Experimental results

- Ca3(PO4)2 (at 589 nm, whitlockite, hexagonal): refractive index (measured) 1.629
- CaTh(PO4)2 (at 589 nm, brabantite): refractive index (measured) 1.78
- AgBr (at 10000 nm, approximate; source says most values are at 10 um): refractive index (measured) 2.2
- SiC (moissanite, synthetic gemstone): refractive index (measured) 2.65
- SiO2 (amorphous, at 1083 nm, fused silica): refractive index (measured) 1.4497
- MgCl2 (at 589 nm, chloromagnesite, in the basal plane): refractive index (measured) 1.675
- Mg(NO3)2(H2O)6 (at 589 nm, nitromagnesite, greatest principal value): refractive index (measured) 1.506
- Al2O3 (rhombohedral, 293 K): refractive index (measured) 1.75
- BaSO4 (Pnma, at 589 nm, barite, least principal value, 298 K): refractive index (measured) 1.637
- ZnS (at 589 nm, α, along c): refractive index (measured) 2.378
- PbTeO3 (at 589 nm, plumbotellurite, middle principal value): refractive index (measured) 2.23
- PbF2 (Fm-3m, at 600 nm, fluorite): refractive index (measured) 1.7649